Measured properties

Experiment gives TlBr (at 1 kHz-10 MHz, 293 K) a static permittivity of 30.

Experiment gives Pb(Ti0.46Zr0.54)O3 (ceramic, perovskite, rhombohedral, poled, clamped (constant strain), c = poling axis, along c) a static permittivity of 260.

Experiment gives KNbO3 (orthorhombic, clamped, along a, 298 K) a static permittivity of 37.

Experiment gives LiNbO3 (trigonal 3m, along c) a static permittivity of 28.

Experiments find that TiO2 (P42/mnm, rutile, at about 5 GHz, in the basal plane, 298 K) has a static permittivity of 85.

Experiments find that K0.5Na0.5NbO3 (film, eps33, at 10 or 100 kHz) has a static permittivity of 234.7.

Experiments find that LiNbO3 (small-signal, along c, 298 K) has a static permittivity of 30.

Experiments find that K3Li2Nb5O15 (tungsten bronze, along c) has a static permittivity of 100.

Experiment gives MgSO4(H2O)7 (298 K) a static permittivity of 5.46.

Experiments find that CdCr2S4 (Fd-3m, spinel, 79 K) has a static permittivity of 9.66.

Experiments find that InAs (298 K) has a static permittivity of 14.5.

Experiments find that Al2O3 (ceramic, at 1 kHz, vitrified, 99.5+% alumina) has a static permittivity of 10.

Experiments find that AlP (298 K) has a static permittivity of 9.

Experiment gives CdS (P63mc, wurtzite, along c) a static permittivity of 9.

Experiments find that Ba0.4Na0.2NbO3 (orthorhombic mm2, constant stress, along a) has a static permittivity of 232.

Experiment gives BaTiO3 (tetragonal, single-domain, constant stress, along c) a static permittivity of 129.

Experiment gives Cr2O3 (at 1.75-2 MHz) a static permittivity of 12.

Experiments find that BaBi0.45Co1.2Ti1.2Fe9.15O19 (ceramic, M-type hexaferrite, real part at 10 MHz, sintered at 900 C) has a static permittivity of 21.24.

Experiments find that BaTiO3 (ceramic, poled ceramic, along poling axis) has a static permittivity of 1900.

Experiment gives BaTiO3 (constant stress, [111]-poled multidomain, 20 um domains, along [111], 298 K) a static permittivity of 2117.

Experiments find that Al2O3 (R-3c, sapphire, 1 kHz to 10 GHz, along c, 773 K) has a static permittivity of 12.5.

Experiments find that NaF (Fm-3m, NaCl structure, at 1 kHz, 300 K) has a static permittivity of 5.0719.

Experiment gives BaTiO3 (ceramic, tetragonal, at about 1 GHz, before high-frequency drop) a static permittivity of 1500.

Experiments find that MgCo2(VO4)2 (ceramic, at microwave frequency) has a static permittivity of 9.4.